{"formula": "TmCl3(H2O)6 (298 K)", "source": "measured", "standard entropy [J/(mol K)]": 399.6}